## C (C60 fullerene phase, a=11.16 A)
Experimental results
unit cell: a = 11.16 Å, b = 8.17 Å

## KCa4(Si8O20)F(H2O)8 (P4/mnc, apophyllite)
Experimental results
unit cell: a = 8.96 Å, c = 15.77 Å

## Eu2O3 (Ia-3, cubic, 298 K)
Experimental results
unit cell: a = 10.85 Å

## Fe4Al13 (film, monoclinic, phase in multiphase electrospark coating on steel)
Experimental results
unit cell: a = 15.4 Å, b = 8.13 Å, c = 12.47 Å

## LuTiO3 (orthorhombic)
Experimental results
unit cell: a = 5.27 Å, b = 5.63 Å, c = 7.58 Å

## SmH3 (hexagonal)
Experimental results
unit cell: a = 3.78 Å, c = 6.78 Å

## BaCO3 (orthorhombic)
Experimental results
unit cell: a = 5.29 Å, b = 8.88 Å, c = 6.41 Å

## Ta3B2 (P4/mbm, U3Si2 type)
Experimental results
unit cell: a = 6.18 Å, c = 3.28 Å

## NiO (pseudocubic cell, slight rhombohedral distortion neglected, near-stoichiometric, 298 K)
Experimental results
unit cell: a = 4.18 Å

## Fe3C
Experimental results
unit cell: a = 4.52 Å, b = 5.09 Å, c = 6.74 Å

## UNF (powder, tetragonal)
Experimental results
unit cell: a = 5.61 Å, c = 5.71 Å

## HoIrGe2 (YIrGe2 type)
Experimental results
unit cell: a = 4.24 Å

## Bi19.6Ni6.4O40 (I23, powder, γ-Bi2O3-like (bcc), oxygen content 40-δ)
Experimental results
unit cell: a = 10.14 Å

## Y(OH)2Cl (2s orthorhombic Ln(OH)2Cl type)
Experimental results
unit cell: c = 12.64 Å

## TaSe2 (P63mc, 4Hc)
Experimental results
unit cell: c = 25.5 Å

## CaFCl (P4/nmm, PbFCl type)
Experimental results
unit cell: c = 6.81 Å

## Tc (P63/mmc, hcp, 298 K)
Experimental results
unit cell: a = 2.75 Å, c = 4.4 Å

## SrFe0.9B0.1O3 (Pm-3m, powder, cubic perovskite, oxygen-deficient, O content 3-delta)
Experimental results
unit cell: a = 3.86 Å

## Fe3O4 (Fd-3m, powder, spinel, crystallite size 95 nm)
Experimental results
unit cell: a = 8.4 Å

## Cs2KDyF7 (cubic, (NH4)3ZrF7 type)
Experimental results
unit cell: a = 9.47 Å

## TiPd (orthorhombic B19 (AuCd type))
Experimental results
unit cell: a = 4.56 Å

## Cd (hcp, 293 K)
Experimental results
unit cell: a = 2.98 Å, c = 5.62 Å

## Dy2O2Bi (I4/mmm, polycrystal, ThCr2Si2 type, nominal O amount 1.4)
Experimental results
unit cell: a = 3.88 Å, c = 13.27 Å

## Rb15Hg16 (Rb15Hg16 type, tetragonal)
Experimental results
unit cell: a = 16.65 Å, c = 18.13 Å

## Yb3S4 (Yb3S4 type)
Experimental results
unit cell: a = 12.82 Å, b = 12.95 Å, c = 3.82 Å

## K5W4O8(H2BO4)(HPO4)2(PO4)2(H2O)0.5 (monoclinic)
Experimental results
unit cell: a = 26.99 Å, b = 9.79 Å, c = 9.54 Å

## AcOF (Fm-3m, cubic, CaF2 type)
Experimental results
unit cell: a = 5.93 Å

## Rb2TcBr6 (Fm-3m, K2PtCl6 type)
Experimental results
unit cell: a = 10.46 Å

## Y2Ru2O7 (pyrochlore)
Experimental results
unit cell: a = 10.14 Å

## FeV2O4 (Fd-3m, spinel)
Experimental results
unit cell: a = 8.46 Å

## AgZnF3 (perovskite, cubic or pseudocubic perovskite cell)
Experimental results
unit cell: a = 3.98 Å

## Tb6Al3.33Se14 (hexagonal Ce6Al3.33S14 type)
Experimental results
unit cell: a = 10.03 Å, c = 6.19 Å